Values from experiment

Experiments find that Rb2.58Al21.81O34 (β-Al2O3) has a unit cell of a = 5.597 Å, c = 22.877 Å. Experiment gives AlPO4(H2O)2 (variscite 1O) a unit cell of a = 9.822 Å, b = 8.558 Å, c = 9.622 Å. Experiment gives C (film, body-centered cubic C8, formed by ion irradiation) a unit cell of a = 4.28 Å. Experiments find that CaK2Nb5O14F (tetragonal bronze) has a unit cell of a = 12.503 Å, c = 3.912 Å. Experiments find that NaAlSi3O8 (low albite, 298 K) has a unit cell of a = 8.138 Å, b = 12.785 Å, c = 7.158 Å. Experiments find that TmI3 (R-3, trigonal) has a unit cell of a = 7.38 Å, c = 20.7 Å. Experiment gives ZnS (P63mc, wurtzite) a unit cell of a = 3.819 Å, c = 6.247 Å. Experiments find that Rb2GaAs2 (monoclinic) has a unit cell of a = 10.867 Å, b = 14.751 Å, c = 8.992 Å. Experiments find that Pd (Fm-3m, fcc) has a unit cell of a = 3.91 Å. Experiment gives AgBiSe2 (P-3m1, bohdanowiczite) a unit cell of a = 4.183 Å, c = 19.561 Å. Experiments find that PbClF (tetragonal) has a unit cell of a = 4.09 Å, c = 7.21 Å. Experiment gives Pr (α) a unit cell of a = 3.673 Å, c = 11.835 Å. Experiments find that PuO2.26 (fcc) has a unit cell of a = 5.414 Å. Experiment gives MnO (Fm-3m, NaCl type, defective or distorted structure) a unit cell of a = 4.445 Å. Experiments find that VN (Fm-3m, powder, NaCl type, 302 K) has a unit cell of a = 4.135 Å. Experiments find that La2SiO5 has a unit cell of a = 9.333 Å, b = 7.509 Å, c = 7.034 Å.